composition & method & unit cell \\
\hline
Te4(WCl6)2 & experiment & a = 6.389 Å, b = 7.532 Å, c = 11.02 Å \\
Pu2C3 (body-centred cubic) & experiment & a = 8.126 Å \\
Gd3C (Pm-3m, Fe4N type, cubic) & experiment & a = 5.126 Å \\
Pb10(PO4)6Br2 (P63/m, apatite) & experiment & a = 10.062 Å, c = 7.359 Å \\